Ti (polycrystal, arc melted and forged, 298 K) | measured | Young's modulus 109 GPa
Au (film, polycrystalline, little texture, on Si substrate, 298 K) | measured | Young's modulus 74 GPa
W (bcc) | measured | Young's modulus 388 GPa
Ni (fcc) | measured | Young's modulus 206 GPa